Reported measurements

As measured, AgGaS2 (I-42d, chalcopyrite) is found to have a unit cell of a = 5.743 Å, c = 10.26 Å.
MgTi2O5 (pseudobrookite, Cmcm setting, 793 K) was studied experimentally, and its unit cell equals a = 3.749 Å, b = 9.775 Å, c = 10.053 Å.
As measured, Ca2Al(AlSi3O10)(OH)2 (prehnite) is found to have a unit cell of a = 4.63 Å, b = 5.49 Å, c = 18.48 Å.
As measured, YbOOH (P-421m) is found to have a unit cell of a = 5.482 Å, c = 5.326 Å.
As measured, Ni0.72Ti0.16Fe2.12O4 (Fd-3m, polycrystal, spinel, 298 K) is found to have a unit cell of a = 8.364 Å.
As measured, NaAl(SO4)2(H2O)6 (tamarugite) is found to have a unit cell of a = 7.353 Å, b = 25.22 Å, c = 6.097 Å.
As measured, Li2AuIn (fcc, 16 atoms per cell) is found to have a unit cell of a = 6.466 Å.
CrFe4 was studied experimentally, and its unit cell equals a = 2.866 Å.
Mg1.92Fe0.08SiO4 (olivine) was studied experimentally, and its unit cell equals a = 4.758 Å, b = 10.207 Å, c = 5.988 Å.
ZrTb2Se5 (orthorhombic) was studied experimentally, and its unit cell equals a = 12.02 Å, b = 7.604 Å, c = 8.138 Å.
Ge38Sb8I8 (type-I clathrate) was studied experimentally, and its unit cell equals a = 10.87 Å.
As measured, ZnLa6Ge2S14 (hexagonal) is found to have a unit cell of c = 5.826 Å.